Experiment gives Al2O3 (density 3.80 g/cm3) a thermal conductivity of 29 W/(m K).
Experiments find that SiC (ceramic, 298 K) has a thermal conductivity of 80 W/(m K).
Experiment gives CoSb3 (polycrystal, skutterudite, total, SHS-PAS sintered, contains nanopores, 298 K) a thermal conductivity of 10 W/(m K).
Experiments find that Mn (80 K) has a thermal conductivity of 5.3 W/(m K).
Experiment gives UO2 (fcc, 1273 K) a thermal conductivity of 2.8 W/(m K).
Experiment gives Pr (100 K) a thermal conductivity of 8 W/(m K).
Experiment gives TlGdSe2 (lattice part) a thermal conductivity of 1.3 W/(m K).
Experiment gives Ge (n-type doped substrate, measured beneath a Ge:Mn film, 300 K) a thermal conductivity of 61 W/(m K).
Experiments find that Ni0.78Cr0.22 (approximate, composition converted from wt%, 973 K) has a thermal conductivity of 23 W/(m K).
Experiments find that BaCu1.9Ag0.1Te2 (823 K) has a thermal conductivity of 0.5 W/(m K).
Experiments find that UO2 (366 K) has a thermal conductivity of 7.3 W/(m K).
Experiments find that MoSe2 (monolayer, exfoliated single layer, in the basal plane, 300 K) has a thermal conductivity of 59 W/(m K).
Experiment gives B (293 K) a thermal conductivity of 32 W/(m K).
Experiment gives Be2C (Fm-3m, antifluorite, 293 K) a thermal conductivity of 23 W/(m K).
Experiment gives Au0.9997Fe0.0003 (annealed, 300 K) a thermal conductivity of 310 W/(m K).
Experiment gives Hf a thermal conductivity of 23 W/(m K).
Experiment gives Fe2O3 (300 K) a thermal conductivity of 6.4 W/(m K).
Experiments find that Cu (500 K) has a thermal conductivity of 395 W/(m K).
Experiments find that H2O (ice, 253 K) has a thermal conductivity of 2.4 W/(m K).
Experiments find that Sc (solid at melting point, 1814 K) has a thermal conductivity of 24 W/(m K).
Experiment gives Ba8Ga15.7Zn0.07Sn30.3 (clathrate-VIII, 298 K) a thermal conductivity of 0.75 W/(m K).
Experiments find that W (298 K) has a thermal conductivity of 164 W/(m K).
Experiment gives ScN (cubic) a thermal conductivity of 28 W/(m K).
Experiment gives Ca (Fm-3m, fcc, 300 K) a thermal conductivity of 170 W/(m K).
Experiment gives Al (673 K) a thermal conductivity of 225 W/(m K).
Experiments find that Sb has a thermal conductivity of 24 W/(m K).
Experiment gives BaSO4 (baryte, average of literature measurements, mostly 20-35 C, 298 K) a thermal conductivity of 2 W/(m K).
Experiment gives Cu (electrolytic copper conductor wire) a thermal conductivity of 400 W/(m K).
Experiments find that Ba8Ga16Si30 (Pm-3n, type-I clathrate, 298 K) has a thermal conductivity of 1.4 W/(m K).
Experiment gives Nd2S3 (α, 300 K) a thermal conductivity of 2.3 W/(m K).
Experiments find that Au (Fm-3m, fcc, 298 K) has a thermal conductivity of 315 W/(m K).
Experiments find that H2O (ice, 273.15 K) has a thermal conductivity of 2.3 W/(m K).